As2Se5 (amorphous, glass) by measurement -> linear thermal expansion coefficient 30 10⁻⁶/K
Y (along a, 100 K) by measurement -> linear thermal expansion coefficient 3 10⁻⁶/K
Al2O3 (ceramic, 99.5% alumina, specific gravity 3.89, 298 to 1073 K) by measurement -> linear thermal expansion coefficient 8 10⁻⁶/K
ZrO2 (ceramic, structural ceramic) by measurement -> linear thermal expansion coefficient 10 10⁻⁶/K
Al2O3 (ceramic, 573 K) by measurement -> linear thermal expansion coefficient 6.5 10⁻⁶/K
ZrO2 (ceramic, highly dense) by measurement -> linear thermal expansion coefficient 10 10⁻⁶/K
Ni (293 to 473 K) by measurement -> linear thermal expansion coefficient 14 10⁻⁶/K
InSe (in the basal plane, 300 K) by measurement -> linear thermal expansion coefficient 16 10⁻⁶/K